By experiment, one obtains for Se (hexagonal-rhombohedral (grey, metallic)) a density of 4.82 g/cm³.
Measurements on LiZnPO4(H2O) (Pna21, powder, zeolite ABW type, calculated from X-ray cell, 298 K) yield a density of 2.86 g/cm³.
Measurements on KNO2 (Cm, monoclinic) yield a density of 1.915 g/cm³.
Measurements on CuYSe2 (P-3, trigonal) yield a density of 5.57 g/cm³.
By experiment, one obtains for BaO2(H2O)8 a density of 2.292 g/cm³.
By experiment, one obtains for Cu6Sn5 (P63/mmc, NiAs type) a density of 8.28 g/cm³.
Measurements on PuS (Fm-3m, NaCl type) yield a density of 10.6 g/cm³.
By experiment, one obtains for ZrO2 (P21/c, baddeleyite, from unit cell) a density of 5.826 g/cm³.
By experiment, one obtains for Cd (printed as specific gravity, 293 K) a density of 8.6 g/cm³.
Measurements on Ba3Pt2O7 (P-62c, hexagonal) yield a density of 7.99 g/cm³.
By experiment, one obtains for Cu (Fm-3m, fcc, 298 K) a density of 8.9331 g/cm³.
By experiment, one obtains for Cu3AsS4 (enargite, specific gravity) a density of 4.4 g/cm³.